When Nb2O5 (α, 298 K) is measured, the formation enthalpy is -1902 kJ/mol.
When GaI3 (298 K) is measured, the formation enthalpy is -239.4 kJ/mol.
Researchers measured PCl5 and found that its formation enthalpy is -443.8 kJ/mol.
When TiCl2 (298 K) is measured, the formation enthalpy is -515.7 kJ/mol.